Reported measurements

According to lab measurements, SnBi4Te7 (trigonal) has a unit cell of a = 4.39 Å. According to lab measurements, Gd (Im-3m, β, bcc, above 1235 C) has a unit cell of a = 4.06 Å. According to lab measurements, AmSb (Fm-3m, rocksalt, as cast) has a unit cell of a = 6.243 Å. In the laboratory, CeCo2Ga8 (CeFe2Al8 type) shows a unit cell of a = 12.4 Å, b = 14.301 Å, c = 4.059 Å.